Laboratory data

## VCrO4 (Cmcm, shorter of two distances, for Cr-O)
Measured results
bond length: 1.9 Å

## K2PtCl4 (for Pt-Cl)
Measured results
bond length: 2.3 Å

## Na2SiO3 (average, bridging O (Si-O-Si), for Si-O)
Measured results
bond length: 1.7 Å

## TlAg3S2 (Pbcn, linearly coordinated Ag, for Ag-S)
Measured results
bond length: 2.5 Å